Values from experiment

formula	effective paramagnetic moment (experimental) [μB]
Ho0.95Y0.05Rh2Si2 (for Ho)	11
PrOs4B4 (P42/n, NdCo4B4 type, for Pr)	3.8
Ce (for Ce)	2.5
UPd2Ge2 (I4/mmm, ThCr2Si2 type, for U)	3.4
UBe13 (for U)	3.1
NH4V(SO4)2(H2O)12 (Curie-Weiss fit, for V)	2.6
Ba2PrBiO6 (polycrystal, monoclinic double perovskite, solid-state sample, for Pr)	3.1
TmNiSi3 (for Tm)	6.7